Table 2. Band gap of some solids
Material	Eg (eV)
La₅Rh₄	0
ScRh₂	0